{"formula": "CaSiO3 (wollastonite-2M)", "source": "experimental", "unit cell": "a = 15.424 Å, b = 7.324 Å, c = 7.069 Å"}
{"formula": "(NH4)2PdCl4 (H1_5 type)", "source": "experimental", "unit cell": "a = 7.22 Å, c = 4.27 Å"}